| compound | refractive index, lab-measured |
|---|---|
| Ag (at 10000 nm, 293 K) | 5.21 |
| ZrSiO4 (at 589 nm, zircon, natural gem, colourless, Sri Lanka, least principal value) | 1.926 |